Measured properties

According to lab measurements, TiC0.91 (isotropic average from single-crystal stiffnesses, 298 K) has a shear modulus of 186 GPa.
According to lab measurements, MgO (isotropic-solid value) has a shear modulus of 129 GPa.
According to lab measurements, Ag (along [111]) has a shear modulus of 19.31 GPa.
In the laboratory, Cd (291 K) shows a shear modulus of 22.6 GPa.